Laboratory data

NaCN (298 K) was studied experimentally, and its formation enthalpy equals -90.7 kJ/mol.
NaHF2 (298 K) was studied experimentally, and its formation enthalpy equals -906 kJ/mol.
NiB (orthorhombic, 298 K) was studied experimentally, and its formation enthalpy equals -46.4 kJ/mol.
As measured, VO2 (monoclinic, 298 K) is found to have a formation enthalpy of -718 kJ/mol.
CeC2 (298 K) was studied experimentally, and its formation enthalpy equals -81.6 kJ/mol.
As measured, SrO (298 K) is found to have a formation enthalpy of -591.3 kJ/mol.
As measured, KAlH4 is found to have a formation enthalpy of -166.4 kJ/mol.
As measured, NaBrO3 (298 K) is found to have a formation enthalpy of -334.09 kJ/mol.
As measured, AgF (Fm-3m, rock salt (B1), 298.15 K) is found to have a formation enthalpy of -204.6 kJ/mol.
La2(WO4)3 was studied experimentally, and its formation enthalpy equals -4540 kJ/mol.
As measured, Re3As7 (298.15 K) is found to have a formation enthalpy of -95.395 kJ/mol.
As measured, Mn2O3 (nonstoichiometric compound, 298 K) is found to have a formation enthalpy of -959.8 kJ/mol.